{"formula": "La0.8Ba0.2Mn0.8Fe0.2O3", "source": "lab-measured", "Curie temperature [K]": 125}
{"formula": "La0.5Ca0.45K0.05MnO3 (Pnma, powder, orthorhombic perovskite, in 0.05 T)", "source": "lab-measured", "Curie temperature [K]": 240}
{"formula": "CaCu3Mn4O12 (Im-3, A-site-ordered perovskite)", "source": "lab-measured", "Curie temperature [K]": 355}
{"formula": "Ni0.35Zn0.65Fe2O4 (spinel)", "source": "lab-measured", "Curie temperature [K]": 430}
{"formula": "Tb (hexagonal)", "source": "lab-measured", "Curie temperature [K]": 222}
{"formula": "Ca2CrReO6 (perovskite)", "source": "lab-measured", "Curie temperature [K]": 360}
{"formula": "ErGa (Cmcm, CrB type)", "source": "lab-measured", "Curie temperature [K]": 30}
{"formula": "Ba2FeReO6", "source": "lab-measured", "Curie temperature [K]": 303}
{"formula": "CuFe2O4 (Fd-3m, inverse spinel, ferrimagnetic ordering temperature)", "source": "lab-measured", "Curie temperature [K]": 728}
{"formula": "MnCr2S3.9Se0.1 (Fd-3m, spinel)", "source": "lab-measured", "Curie temperature [K]": 72}
{"formula": "Au2MnIn", "source": "lab-measured", "Curie temperature [K]": 140}
{"formula": "CoFeNiPt (Fm-3m, polycrystal, fcc)", "source": "lab-measured", "Curie temperature [K]": 851}